Q: What size of the valence band offset has been measured for Ga2O3 (plasma-enhanced ALD SiO2 film, with SiO2)?
A: 0.43 eV.

Task: give the experimental result for CdSe (Ge overlayer on f substrate, with Ge, Ge's edge is higher).
Answer: size of the valence band offset 1.3 eV

Q: What size of the valence band offset has been measured for (In0.74Ga0.26)2O3 (film, as-deposited ALD Al2O3 on oxide film, before annealing, with Al2O3, (In0.74Ga0.26)2O3's edge is higher, 298 K)?
A: 1.23 eV.

Q: What size of the valence band offset has been measured for SiO2 (amorphous, film, (100) face, conventionally prepared thermal oxide, with Si)?
A: 4.7 eV.

Q: What size of the valence band offset has been measured for (Al0.35Ga0.65)2O3 (film, ALD Al2O3 on PLD film, type I, with Al2O3, (Al0.35Ga0.65)2O3's edge is higher)?
A: 0.28 eV.

Task: give the experimental result for InN (InN/AlN order; depends on growth order, with AlN).
Answer: size of the valence band offset 1.71 eV

Q: What size of the valence band offset has been measured for ZnO (polycrystal, with Ge, Ge's edge is higher, 298 K)?
A: 2.7 eV.

Task: give the experimental result for CuGaSe2 (amorphous Ge on fractured CuGaSe2, staggered gaps, with Ge).
Answer: size of the valence band offset 0.62 eV

Q: What size of the valence band offset has been measured for Si (Si grown on Ge, approximate, not strain-free, with Ge)?
A: 0.22 eV.

Q: What size of the valence band offset has been measured for InN (InN/GaN order; depends on growth order, with GaN)?
A: 0.93 eV.

Q: What size of the valence band offset has been measured for In0.18Ga0.82Sb (film, strained layer, from well-thickness dependence of emission with square-well model, with GaSb)?
A: 0.037 eV.

Q: What size of the valence band offset has been measured for ZnSe ((110) face, non-polar interface, with GaAs)?
A: 1.05 eV.

Q: What size of the valence band offset has been measured for InAs (from measured broken-gap overlap plus InAs gap, with GaSb, GaSb's edge is higher, 300 K)?
A: 0.51 eV.

Q: What size of the valence band offset has been measured for SiC (with SiO2)?
A: 2.9 eV.

Task: give the experimental result for CdS (in CIGS solar cell stack, with ZnO, CdS's edge is higher).
Answer: size of the valence band offset 1.1 eV

Task: give the experimental result for Si ((001) face, 1 nm thick SiO2 film, with SiO2).
Answer: size of the valence band offset 4.4 eV

Q: What size of the valence band offset has been measured for Si (disordered overlayer deposited at room temperature, same for both growth sequences, with Ge)?
A: 0.17 eV.

Task: give the experimental result for InN (film, InN/GaN growth sequence, on c-plane sapphire, with GaN, InN's edge is higher).
Answer: size of the valence band offset 0.59 eV

Q: What size of the valence band offset has been measured for CdS (with Ge)?
A: 1.75 eV.

Q: What size of the valence band offset has been measured for GaAs ((001) face, ZnSe on GaAs(001), Se-rich interface, with ZnSe)?
A: 0.52 eV.

Task: give the experimental result for Al2O3 (film, plasma-enhanced ALD film, with GaN, GaN's edge is higher).
Answer: size of the valence band offset 1.8 eV

Task: give the experimental result for AlN (AlN/InN order; depends on growth order, with InN).
Answer: size of the valence band offset 1.32 eV

Q: What size of the valence band offset has been measured for CdS (10 A Ge overlayer on CdS substrate, with Ge)?
A: 1.85 eV.

Task: give the experimental result for GaAs ((100) face, GaAs c(2x8) starting surface, Ge grown in As4, with Ge).
Answer: size of the valence band offset 0.47 eV

Task: give the experimental result for Si (superclean thermal oxide about 2 nm, unannealed, with SiO2).
Answer: size of the valence band offset 4.5 eV

Q: What size of the valence band offset has been measured for Si (strained alloy on Si(001), with Si0.52Ge0.48)?
A: 0.36 eV.

Task: give the experimental result for InN (with AlN, InN's edge is higher).
Answer: size of the valence band offset 1.52 eV

Task: give the experimental result for In0.52Al0.48As (with In0.53Ga0.47As, 298 K).
Answer: size of the valence band offset 0.194 eV

Q: What size of the valence band offset has been measured for ZrO2 (film, ultrathin film on Si, with Si, Si's edge is higher)?
A: 3 eV.

Q: What size of the valence band offset has been measured for Ga2O3 (anodic oxidation, with GaN, GaN's edge is higher)?
A: 0.9 eV.

Task: give the experimental result for Si (thermally thin gate oxide, tunnelling barrier height, with SiO2, Si's edge is higher).
Answer: size of the valence band offset 4.5 eV

Task: give the experimental result for Si (with AlP, Si's edge is higher).
Answer: size of the valence band offset 1.35 eV